- MnS2 (Pa-3, hauerite (pyrite type), fit above 300 K, for Mn): effective paramagnetic moment (measured) 6.3 μB
- BaMnF6 (BaGeF6 type, for Mn): effective paramagnetic moment (measured) 3.9 μB
- Mg2VO4 (Fd-3m, spinel, from susceptibility at this temperature, strongly temperature dependent, for V, 293 K): effective paramagnetic moment (measured) 1.47 μB
- CoGeO3 (C2/c, monoclinic, for Co): effective paramagnetic moment (measured) 5.33 μB
- Ho (for Ho, 133 to 300 K): effective paramagnetic moment (measured) 11.2 μB
- CuSO4(H2O)5 (for Cu): effective paramagnetic moment (measured) 1.91 μB
- AmI2 (for Am, 37 to 180 K): effective paramagnetic moment (measured) 6.7 μB
- CoF2 (P42/mnm, rutile, Curie-Weiss fit above about 50 K, for Co): effective paramagnetic moment (measured) 5.15 μB